Measured properties

compound & method & linear thermal expansion coefficient [10⁻⁶/K] \\
\hline
Al2O3 (ceramic, cutting tool ceramic) & experiment & 8 \\
Al2O3 (alumina) & experiment & 8.5 \\
PbS (Fm-3m, galena, 313 K) & experiment & 20.14 \\
Te (mean, mostly over 0-100 C) & experiment & 17.2 \\
NdAlO3 (trigonal) & experiment & 10 \\
LiB3O5 (along b, 973 K) & experiment & 8.7 \\
SiC (ceramic, hot-pressed, mean over range, 300 to 1260 K) & experiment & 4.7 \\
Hf (P63/mmc, c.p.h., provisional value, 1300 K) & experiment & 8.4 \\